- La (Fm-3m, β, A1): Debye temperature (experimental) 139 K
- Al (Debye fit near T = 0.3 theta, calorimetric): Debye temperature (experimental) 385 K
- Ge (calorimetric, 273.2 K): Debye temperature (experimental) 348 K
- Te (P3121, trigonal, low-temperature limit, calorimetric): Debye temperature (experimental) 152 K
- Np (low-temperature limit, calorimetric): Debye temperature (experimental) 259 K
- Zn4Sb3 (β, 298 K): Debye temperature (experimental) 237 K
- NbNi2Al (Fm-3m, Heusler): Debye temperature (experimental) 280 K
- Hf0.5Zr0.5V2 (Laves): Debye temperature (experimental) 197 K
- Al (from room-temperature isotropic elastic constants, elastic, 298 K): Debye temperature (experimental) 402 K
- Se: Debye temperature (experimental) 135 K
- CaF2 (representative value): Debye temperature (experimental) 474 K
- Ar (fcc): Debye temperature (experimental) 85 K